Laboratory data

Cu4Mo6O20 | measured | unit cell a = 10.071 Å, b = 9.796 Å, c = 8.052 Å
NaNiO2 (R-3m, CsCl2I type, high-temperature form, stable above 220 C) | measured | unit cell a = 2.96 Å
XeO3 (orthorhombic) | measured | unit cell a = 6.163 Å, b = 8.115 Å, c = 5.234 Å
(KH2PO3)2(H3PO3) (triclinic) | measured | unit cell a = 8.59 Å, b = 9.01 Å, c = 7.576 Å
NdNi4B (orthorhombic, 298 K) | measured | unit cell a = 5.057 Å, b = 6.98 Å, c = 26.271 Å
Sm0.75Y0.25S (Fm-3m, rock salt, 300 K) | measured | unit cell a = 5.66 Å
TiFe (superlattice lines not definitely detectable) | measured | unit cell a = 2.976 Å
CsCl (Pm-3m, CsCl type, 298 K) | measured | unit cell a = 4.1 Å
AlN (film, epitaxial on Si(111), 70 PMOCVD cycles) | measured | unit cell a = 3.12 Å, c = 4.97 Å
Nb2C (γ, hcp) | measured | unit cell a = 3.127 Å
LuAlO3 (perovskite, orthorhombic) | measured | unit cell a = 5.33 Å, b = 7.294 Å, c = 5.1 Å
LiGa (Fd-3m, NaTl type (B32)) | measured | unit cell a = 6.207 Å
PbRb2P2O7 (monoclinic) | measured | unit cell a = 10.261 Å, b = 5.901 Å, c = 7.185 Å
HfS2 (octahedral coordination) | measured | unit cell a = 3.635 Å, c = 5.837 Å
GdFeAl (P63/mmc, MgZn2 type (C14)) | measured | unit cell a = 5.414 Å, c = 8.812 Å
Nb2O5 (H, 298 K) | measured | unit cell c = 19.356 Å
NH4HgCl2(SCN) | measured | unit cell b = 4.171 Å
C (R-3m, rhombohedral graphite) | measured | unit cell a = 2.461 Å, c = 10.064 Å
Sr (β, hP2, above 213 °C) | measured | unit cell a = 4.28 Å, c = 7.05 Å
MgO ((100) substrate) | measured | unit cell a = 4.211 Å
Pb18Ag15Sb47S96 (andorite IV (quatrandorite)) | measured | unit cell a = 13.04 Å, b = 19.18 Å, c = 17.07 Å
Nb3O7Cl (orthorhombic) | measured | unit cell a = 10.88 Å, b = 15.53 Å, c = 3.84 Å
Na2SiO3(H2O)5 (triclinic) | measured | unit cell a = 6.68 Å, b = 7.93 Å, c = 8.55 Å
Rh2MnAl (Fm-3m, L2_1 Heusler) | measured | unit cell a = 6.022 Å